Forbidden gap
- Sr2SnS5: 2.38 eV
- Ag2BaSnS4: 1.88 eV